Values from experiment

Experiment gives Na2S2O6 a formation enthalpy of -399 kcal/mol.

Experiments find that NH4NO3 (solid) has a formation enthalpy of -88 kcal/mol.

Experiment gives CoBr2 (CdI2 type) a formation enthalpy of -55 kcal/mol.

Experiment gives SrSO4 (celestite, 298 K) a formation enthalpy of -347 kcal/mol.